Experimental results

compound	Debye temperature (lab-measured) [K]
CaF2 (Fm-3m, fluorite, average over 17.5-39.8 K, calorimetric)	473
Ni (zero-temperature value, extrapolated from 4 K, elastic)	475.98
UN (Fm-3m, rock-salt)	366
Nb0.6Os0.4	310
C (graphite, low-temperature limit, calorimetric)	420
NaBr (from measurements near half the Debye temperature)	238
La	142.15
Cu (from data near half the Debye temperature, calorimetric)	310
Pd (from heat capacity at T near half the Debye temperature, calorimetric)	275
TiS2 (from T^3 term, counting one atom per mole, calorimetric)	234
Si5.97Al0.03O0.03N7.97 (β-SiAlON, Eu2+-doped phosphor, calorimetric)	901
KCl (Fm-3m, rocksalt, low-temperature limit, calorimetric)	235
Hg (solid, mean value fitted over the temperature range, calorimetric, 31 to 232 K)	97
Lu (low-temperature limit (0 K))	190
Li (from heat capacity at T near half the Debye temperature, calorimetric)	420
Dy (measured at about half the Debye temperature)	210
InAs (F-43m, sphalerite)	249
InP (F-43m, sphalerite, 300 K)	304
BeF2 (amorphous, low-temperature limit)	390
NaCl (from sound velocities, elastic)	320
Mn (calorimetric)	400
U (calorimetric)	248
KCl (fit of Debye model to heat capacity, calorimetric)	230
Li(NH3)4 (temperature-independent limit not reached, calorimetric)	55